compound & method & unit cell \\
\hline
Na2MgAlF7 (weberite) & experiment & a = 7.06 Å, b = 10 Å, c = 7.303 Å \\
La0.93Eu0.05Tb0.02(BO2)3 (powder, α, monoclinic) & experiment & a = 7.928 Å, b = 8.139 Å, c = 6.458 Å \\
CaK2Ni(NO2)6 (Fm-3, K3Co(NO2)6 type) & experiment & a = 10.34 Å \\
SrVSi2O7 (haradaite) & experiment & a = 5.33 Å, b = 14.64 Å, c = 7.06 Å \\
BaCO3 (aragonite type) & experiment & a = 5.312 Å, b = 8.895 Å, c = 6.428 Å \\
CaF2 (Fm-3m, cubic fluorite) & experiment & a = 5.464 Å \\
BiCrO3 (pseudo-triclinic perovskite, pseudo-triclinic perovskite subcell) & experiment & a = 3.906 Å, b = 3.87 Å, c = 3.906 Å \\
Cu3BiS3 (intermediate wittichenite, modulated structure, subcell, 415 K) & experiment & a = 7.66 Å, b = 10.5 Å, c = 6.72 Å \\
CaBe0.75Si1.25 (AlB2 type) & experiment & a = 3.94 Å, c = 4.38 Å \\
Na3K6GaSb4 (hexagonal) & experiment & a = 10.218 Å, c = 10.59 Å \\
SiO2 (powder, GUS-1 (GON zeolite framework), calcined, 298 K) & experiment & a = 16.421 Å, b = 20.054 Å, c = 5.046 Å \\
Na8Ge4Se10 (triclinic) & experiment & a = 7.074 Å, b = 8.098 Å, c = 10.657 Å \\
Mn (I-43m, α, A12, 298 K) & experiment & a = 8.913 Å \\
Mo2C (β, hexagonal) & experiment & a = 3 Å, c = 4.734 Å \\
La0.67Ba0.33Mn0.99Ni0.01O3 (ceramic, orthorhombic perovskite) & experiment & a = 5.516 Å, b = 7.807 Å, c = 5.534 Å \\
TlSe (I4/mcm, B37) & experiment & a = 8.024 Å \\